Reported measurements

When TiO (Fm-3m, NaCl type) is measured, the unit cell is a = 4.17 Å. When TiCd (P4/nmm, B11) is measured, the unit cell is a = 2.9 Å, c = 8.95 Å. When Ag6HgSiSe6 (orthorhombic, γ-phase) is measured, the unit cell is a = 7.68 Å, b = 7.68 Å, c = 10.85 Å. Researchers measured Sm (P63/mmc, β, hcp, phase stabilised by impurities, 723 K) and found that its unit cell is a = 3.66 Å, c = 5.84 Å. Researchers measured Bi12SiO20 and found that its unit cell is a = 10.1 Å. Researchers measured NaClO3 (powder, 305 K) and found that its unit cell is a = 6.58 Å. When Na2ZrSiO5 is measured, the unit cell is a = 13.92 Å, b = 5.46 Å, c = 13.7 Å. When BaTiO3 (powder, tetragonal) is measured, the unit cell is a = 4 Å, c = 4.02 Å.